compound	unit cell (measured)
BaFe0.9Cu0.1O3 (powder, hexagonal perovskite, nominal composition, oxygen deficient, 298 K)	a = 5.667 Å, c = 13.908 Å
Lu3Fe5O12 (Ia-3d, garnet)	a = 12.29 Å
Bi2Sr2CaCu2O8 (I4/mmm, 2212 tetragonal, oxygen content 8+delta)	a = 3.817 Å, c = 30.6 Å
Ca2SiO4 (P63/mmc, powder, α, 1818 K)	a = 5.532 Å, c = 7.327 Å